Measured properties

## (NH4)2SiF6 (at 589 nm, least principal value)
Lab-measured results
refractive index: 1.391

## Cu2O (at 671 nm, cuprite)
Lab-measured results
refractive index: 2.849

## H2O (at 1700 nm, ice)
Lab-measured results
refractive index: 1.29

## ZnSe (at 1000 nm, 298 K)
Lab-measured results
refractive index: 2.48

## CaMgAl(PO4)2(OH)(H2O)4 (Pcca, at 589 nm, overite, greatest principal value)
Lab-measured results
refractive index: 1.58

## KI (Fm-3m, at 589 nm, B1)
Lab-measured results
refractive index: 1.6666

## LiNbO3 (R3c, at 1600 nm, congruent composition, in the basal plane)
Lab-measured results
refractive index: 2.2139

## SnO2 (P42/mnm, at 589 nm, cassiterite, yellow light, artificial violet crystal, along c)
Lab-measured results
refractive index: 2.0991

## Zn3(AsO4)2(H2O)2 (at 589 nm, warikahnite, least principal value)
Lab-measured results
refractive index: 1.747

## Ca2Mg5Si8O22(OH)2 (at 589 nm, tremolite, natural mineral, least principal value)
Lab-measured results
refractive index: 1.5996

## NaTbF4 (P-6, hexagonal, in the basal plane)
Lab-measured results
refractive index: 1.486

## SiO2 (at 589 nm, tridymite, least principal value)
Lab-measured results
refractive index: 1.468